Measurements on FeAl (Pm-3m, B2 (ordered bcc)) yield a Young's modulus of 260 GPa.
By experiment, one obtains for Al90Ce5Fe5 (amorphous) a Young's modulus of 66 GPa.
Measurements on Al2O3 (ceramic, 99% alumina substrate) yield a Young's modulus of 345 GPa.
By experiment, one obtains for ZrO2 a Young's modulus of 172 GPa.
Measurements on B4C (whisker, along fibre axis) yield a Young's modulus of 441.3 GPa.
Measurements on ZrO2 (ceramic, tetragonal, approximate value, Y2O3-stabilised) yield a Young's modulus of 210 GPa.
By experiment, one obtains for B4C (reinforcement filament or whisker) a Young's modulus of 448 GPa.
Measurements on Mg (polycrystal, >99% pure, annealed, 298 K) yield a Young's modulus of 45 GPa.
By experiment, one obtains for Si3N4 (amorphous, film, CVD) a Young's modulus of 146 GPa.
By experiment, one obtains for SiC (single crystal or bulk) a Young's modulus of 450 GPa.
Measurements on Fe (polycrystal, Voigt-Reuss-Hill average of single-crystal data, 300 K) yield a Young's modulus of 214 GPa.
By experiment, one obtains for C (graphene, trilayer graphene, in the basal plane) a Young's modulus of 980 GPa.
By experiment, one obtains for Cu50Zr45Ag5 (amorphous, bulk metallic glass) a Young's modulus of 112 GPa.
Measurements on Al2O3 (ceramic, α, purity above 99.97%) yield a Young's modulus of 380 GPa.
By experiment, one obtains for Cu (fcc) a Young's modulus of 122.5 GPa.
By experiment, one obtains for SiC (ceramic, sintered with B additive, density 3.10 g/cm3) a Young's modulus of 420 GPa.
Measurements on W (derived from tabulated single-crystal compliances, along [110]) yield a Young's modulus of 389 GPa.
By experiment, one obtains for Fe80P13C7 (amorphous) a Young's modulus of 124 GPa.
By experiment, one obtains for Fe a Young's modulus of 209 GPa.
By experiment, one obtains for MoS2 (few-layer flakes, 5-25 layers, in the basal plane) a Young's modulus of 330 GPa.
By experiment, one obtains for Y3Al5O12 (Ia-3d, garnet) a Young's modulus of 283 GPa.
Measurements on Al (fibre or wire, along its axis) yield a Young's modulus of 73.1 GPa.
By experiment, one obtains for Be (polycrystal, vacuum cast) a Young's modulus of 290 GPa.
By experiment, one obtains for C (Fd-3m, diamond, isotropic polycrystal average) a Young's modulus of 1144.6 GPa.